Values from experiment

Measurements on C (Fd-3m, polycrystal, diamond, 0.4 mm thick translucent wafer) yield a thermal conductivity of 1400 W/(m K). Measurements on Zn0.96Al0.02Ga0.02O (polycrystal, 300 K) yield a thermal conductivity of 13 W/(m K). By experiment, one obtains for Mg (729 K) a thermal conductivity of 130.7 W/(m K). By experiment, one obtains for HfC (293 K) a thermal conductivity of 20 W/(m K). Measurements on Ti yield a thermal conductivity of 22.08 W/(m K). Measurements on BiCuSeO (P4/nmm, ZrSiCuAs type, 923 K) yield a thermal conductivity of 0.4 W/(m K). Measurements on Se (gray (trigonal), along c, 373 K) yield a thermal conductivity of 4.83 W/(m K). By experiment, one obtains for Si3N4 (600 K) a thermal conductivity of 11.2 W/(m K). Measurements on Ni (400 K) yield a thermal conductivity of 80.1 W/(m K). By experiment, one obtains for MgO (1073 K) a thermal conductivity of 8.5 W/(m K). By experiment, one obtains for KCr(SO4)2(H2O)12 (chrome alum, 273 K) a thermal conductivity of 2.1 W/(m K). Measurements on NaCl (289 K) yield a thermal conductivity of 6.49 W/(m K). By experiment, one obtains for PbS (Fm-3m, halite, 300 K) a thermal conductivity of 2.3 W/(m K). By experiment, one obtains for CuAlO2 (delafossite, 298 K) a thermal conductivity of 3.5 W/(m K). Measurements on AlN (ceramic, sintered with Ca-Y fluoride additive, 1650 C, 6 h) yield a thermal conductivity of 208 W/(m K). Measurements on YB6 (ceramic, 293 K) yield a thermal conductivity of 29 W/(m K).